Measured properties

Task: give the experimental result for Al (polycrystal, for U, 798 to 898 K).
Answer: diffusion prefactor D0 0.1 cm²/s

Q: What diffusion prefactor D0 has been measured for SiO2 (amorphous, film, for He)?
A: 0.0003 cm²/s.

Q: What diffusion prefactor D0 has been measured for Cd (for Ag, 453 to 573 K)?
A: 2.2 cm²/s.

Q: What diffusion prefactor D0 has been measured for Nb (for C)?
A: 0.015 cm²/s.

Q: What diffusion prefactor D0 has been measured for Zr (polycrystal, α, for Ta, 973 to 1073 K)?
A: 100 cm²/s.

Task: give the experimental result for CdS (for Cu, 419 to 573 K).
Answer: diffusion prefactor D0 0.0021 cm²/s

Task: give the experimental result for Sb (for Sb).
Answer: diffusion prefactor D0 1.1 cm²/s

Task: give the experimental result for Ti (Im-3m, polycrystal, β, higher-energy term of two listed, for Nb, 1273 to 1873 K).
Answer: diffusion prefactor D0 20 cm²/s